composition, source, transition pressure [kbar]
"Ce (α, to alpha' phase)", experimental, 50
"SmS (semiconducting, to intermediate valence phase, increasing pressure, 200 K)", experimental, 8.39
"SmS (black, to golden mixed-valent phase, approximate, 298 K)", experimental, 7
RbBr (298 K), experimental, 4.5